Values from experiment

Measurements on Cu (adiabatic, 298 K) yield an elastic constant C44 of 75 GPa.

Measurements on GaAs (F-43m, zincblende) yield an elastic constant C44 of 59 GPa.

By experiment, one obtains for MgO (293 K) an elastic constant C44 of 156 GPa.

By experiment, one obtains for U (α, orthorhombic) an elastic constant C44 of 124 GPa.

Measurements on RbI yield an elastic constant C44 of 2.8 GPa.

By experiment, one obtains for Zr0.8Nb0.2 (Im-3m, bcc, 300 K) an elastic constant C44 of 33 GPa.

Measurements on LiGaO2 (orthorhombic) yield an elastic constant C44 of 57 GPa.

Measurements on V0.825Cr0.175 (Im-3m, bcc, 300 K) yield an elastic constant C44 of 44 GPa.

By experiment, one obtains for Al (Fm-3m, fcc) an elastic constant C44 of 32 GPa.

By experiment, one obtains for Ti0.9064Cr0.0936 (Im-3m, β (bcc), brine quenched, 298 K) an elastic constant C44 of 43 GPa.

By experiment, one obtains for Si0.85H0.15 (amorphous, film, a-Si:H, about 15 at% H, deposited at 525 K) an elastic constant C44 of 47 GPa.

By experiment, one obtains for Ni (Fm-3m, fcc, 298 K) an elastic constant C44 of 118 GPa.

Measurements on TeO2 yield an elastic constant C44 of 24 GPa.

By experiment, one obtains for Al2O3 (700 K) an elastic constant C44 of 137 GPa.

By experiment, one obtains for Rb (140 K) an elastic constant C44 of 1.8 GPa.

By experiment, one obtains for Si (398 K) an elastic constant C44 of 79 GPa.

By experiment, one obtains for Mg2SiO4 (forsterite) an elastic constant C44 of 67 GPa.

Measurements on LiNbO3 (299 K) yield an elastic constant C44 of 60 GPa.

By experiment, one obtains for LiTaO3 (constant field, 298 K) an elastic constant C44 of 96 GPa.

Measurements on MgSiO3 (enstatite, orthorhombic pyroxene, 298 K) yield an elastic constant C44 of 78 GPa.

Measurements on Ag2Al (hcp) yield an elastic constant C44 of 34 GPa.

Measurements on Ag (Fm-3m, fcc, 600 K) yield an elastic constant C44 of 41 GPa.

Measurements on Mg (extrapolated to 0 K, 0 K) yield an elastic constant C44 of 18 GPa.

Measurements on Ga (orthorhombic) yield an elastic constant C44 of 35 GPa.